When LiFePO4 (olivine, average Fe-O length, for Fe-O) is measured, the bond length is 2.17 Å.
When NbI4 (short metal-metal pair distance in paired chain, for Nb-Nb) is measured, the bond length is 3.31 Å.
Researchers measured Th(NO3)4(H2O)5 (water 3, H2, for O-H) and found that its bond length is 0.98 Å.
When Ru11B8 (Ru11B8 type (oP38), shortest Ru-Ru distance, for Ru-Ru) is measured, the bond length is 2.58 Å.
Researchers measured (NH3OH)Br (solid, monoclinic, for N-O) and found that its bond length is 1.45 Å.
When YBa2Cu4O8 (Cmmm, Y-124, Ba-O4 bond, two equal, for Ba-O) is measured, the bond length is 2.98 Å.
When MnF2 (rutile type, the four equal bonds of the octahedron, for Mn-F) is measured, the bond length is 2.131 Å.
When C (diamond, for C-C) is measured, the bond length is 1.55 Å.
When LiH (for Li-H) is measured, the bond length is 2.043 Å.
When Gd2Si2O7 (Pna21, orthorhombic, Pna21, average over 7-coordinate Gd site, for Gd-O) is measured, the bond length is 2.4 Å.
Researchers measured GdPd2Si2 (I4/mmm, ThCr2Si2 type, for Gd-Si) and found that its bond length is 3.2 Å.
Researchers measured Cs2(Ni(H2O)6)3(HPO3)4 (C2/m, mean over the coordination polyhedron, for Cs-O) and found that its bond length is 3.434 Å.
Researchers measured NaMnP (P4/nmm, Cu2Sb type, for Mn-Mn) and found that its bond length is 2.89 Å.
When KHgBr2CN(H2O) (for Hg-Br) is measured, the bond length is 2.47 Å.
When AsI3 (for As-I) is measured, the bond length is 2.56 Å.
Researchers measured LaN (six-coordinate structure, for La-N) and found that its bond length is 2.65 Å.